## Ba6Ti14Nb2O39 (ceramic, at 4 GHz)
Experimental results
static permittivity: 50

## PbMg0.4667Nb0.5333O2.8 (ceramic, perovskite, at 1 kHz, relaxor, nominal composition, 298 K)
Experimental results
static permittivity: 8270

## Nd2Ti2O7 ((110) layered perovskite, at microwave frequency)
Experimental results
static permittivity: 36

## Sr(Li0.25Nb0.75)O3 (ceramic, perovskite, at 9 GHz)
Experimental results
static permittivity: 38

## Pb1.83Nb1.71Mg0.29O6.39 (pyrochlore-type, paraelectric, 298 K)
Experimental results
static permittivity: 130

## CdS (P63mc, wurtzite, along c)
Experimental results
static permittivity: 10

## Pb0.82La0.18Ti0.955O3 (film, epitaxial sputtered film, nominal composition, 298 K)
Experimental results
static permittivity: 700

## BaTiO3 (film, thin film on Pt/Ti/SiO2/Si, 298 K)
Experimental results
static permittivity: 291